formula & method & activation energy of diffusion [eV] \\
\hline
YBa2Cu3O7 (oxygen-deficient O7-δ, for O) & experiment & 0.97 \\
In0.18Ga0.82As (for Zn) & experiment & 1.7 \\
TiH1.55 (γ, fcc metal lattice, for H, 300 to 733 K) & experiment & 0.51 \\
Zr0.85Ca0.15O1.85 (Fm-3m, fluorite, for O, 973 to 1373 K) & experiment & 1.2 \\
Fe (couple of 1.1 wt% C steel with Armco iron, for C, 1198 to 1523 K) & experiment & 1.6 \\
Nb (Im-3m, bcc, for O) & experiment & 1.1 \\
Pb0.913In0.087 (for Pb) & experiment & 0.89 \\
Ta6S (hydride Ta6SHx, x unspecified; long-range motion, upper part of 4.2-280 K; approximate, for H) & experiment & 0.1 \\
Fe0.872Cr0.128 (α, for Cr, 1173 to 1473 K) & experiment & 2.4 \\
Ag (for H, 661 to 873 K) & experiment & 0.33 \\
Si (interstitial Fe, for Fe, 1073 to 1343 K) & experiment & 0.65 \\
Ag (self-diffusion, lattice, for Ag) & experiment & 2 \\